Measured properties

- Mo (>99% pure): melting point (lab-measured) 2610 °C
- Bi2S3 (bismuthinite): melting point (lab-measured) 763 °C
- Pd0.895Ru0.105: melting point (lab-measured) 1580 °C
- SrTiO3 (cubic perovskite): melting point (lab-measured) 2060 °C
- ZrS: melting point (lab-measured) 2099 °C
- KAlSi3O8 (orthoclase, incongruent): melting point (lab-measured) 1170 °C
- PBr3: melting point (lab-measured) -41.5 °C
- SiO2 (cristobalite, congruent): melting point (lab-measured) 1725 °C